{"formula": "C (manufactured carbon or electrographite, not diamond; polycrystalline)", "source": "experimental", "work function [eV]": 4.62}
{"formula": "CdTe (film, (110) face, homoepitaxial film grown by atomic layer epitaxy, about 100 A thick, 298 K)", "source": "experimental", "work function [eV]": 5.75}
{"formula": "Fe (film, polycrystalline)", "source": "experimental", "work function [eV]": 4.5}
{"formula": "Ir (polycrystal, not well substantiated)", "source": "experimental", "work function [eV]": 5.27}
{"formula": "Lu (polycrystal, not well substantiated)", "source": "experimental", "work function [eV]": 3.3}
{"formula": "ZrAl3 (approximate, 1400 K)", "source": "experimental", "work function [eV]": 3.31}
{"formula": "Mo ((112) face)", "source": "experimental", "work function [eV]": 4.36}
{"formula": "W ((112) face)", "source": "experimental", "work function [eV]": 5.01}
{"formula": "Cs (Im-3m, A2 (bcc))", "source": "experimental", "work function [eV]": 1.94}
{"formula": "Pt", "source": "experimental", "work function [eV]": 5.4}
{"formula": "Cu (Fm-3m, fcc)", "source": "experimental", "work function [eV]": 4.39}
{"formula": "Sn (γ)", "source": "experimental", "work function [eV]": 4.28}
{"formula": "Y5Si3", "source": "experimental", "work function [eV]": 3.5}
{"formula": "Ni (typical value, 293 K)", "source": "experimental", "work function [eV]": 4.7}
{"formula": "LaB6 ((111) face, effective work function, bulk B/La = 5.86, 1600 K)", "source": "experimental", "work function [eV]": 2.9}
{"formula": "W ((911) face, recrystallized drawn wire, 298 K)", "source": "experimental", "work function [eV]": 4.56}
{"formula": "Pd (outgassed surface)", "source": "experimental", "work function [eV]": 4.96}
{"formula": "Mn", "source": "experimental", "work function [eV]": 3.83}
{"formula": "Ni (one particular crystal face)", "source": "experimental", "work function [eV]": 5.22}
{"formula": "GaP ((100) face, cleaned and annealed surface)", "source": "experimental", "work function [eV]": 4.6}
{"formula": "K (W0 in W = W0 + alpha T, extrapolated to 0 K)", "source": "experimental", "work function [eV]": 2.2}
{"formula": "W ((111) face, Nichols data set)", "source": "experimental", "work function [eV]": 4.39}
{"formula": "TiO2 ((100) face, polished and annealed, (1x7), reduced)", "source": "experimental", "work function [eV]": 5.5}
{"formula": "LaB6 (film, from Richardson plot, thick coating)", "source": "experimental", "work function [eV]": 2.7}